{"formula": "MgTi2O5 (298 K)", "source": "measured", "Young's modulus [GPa]": 250}
{"formula": "Re (soft)", "source": "measured", "Young's modulus [GPa]": 470}
{"formula": "CoO", "source": "measured", "Young's modulus [GPa]": 170}
{"formula": "Cu (polycrystal, cold-drawn)", "source": "measured", "Young's modulus [GPa]": 110.32}
{"formula": "In (293 K)", "source": "measured", "Young's modulus [GPa]": 10.4}
{"formula": "SiO2 (P3221, α-quartz, isotropic aggregate average from single-crystal elastic constants, 298 K)", "source": "measured", "Young's modulus [GPa]": 95.5}
{"formula": "ZrB2 (ceramic, 99.8% dense, 298 K)", "source": "measured", "Young's modulus [GPa]": 489}
{"formula": "Cu (99.98% Cu, 473 K)", "source": "measured", "Young's modulus [GPa]": 104}
{"formula": "Ti0.497Ni0.503 (polycrystal, martensite, 200 um shape-memory fiber, annealed at 773 K and quenched)", "source": "measured", "Young's modulus [GPa]": 26.3}
{"formula": "Al2O3 (ceramic, purity above 99.5%)", "source": "measured", "Young's modulus [GPa]": 400}
{"formula": "Al2O3 (along 45° to c)", "source": "measured", "Young's modulus [GPa]": 403}
{"formula": "Al2O3 (sapphire, synthetic)", "source": "measured", "Young's modulus [GPa]": 370}
{"formula": "Al", "source": "measured", "Young's modulus [GPa]": 70.34}
{"formula": "SiC (ceramic, density 3.13 g/cm3)", "source": "measured", "Young's modulus [GPa]": 410}
{"formula": "Fe80B20 (amorphous, metallic glass)", "source": "measured", "Young's modulus [GPa]": 166.6}
{"formula": "SrO (Hill average of single-crystal elastic constants, 160 K)", "source": "measured", "Young's modulus [GPa]": 151.2}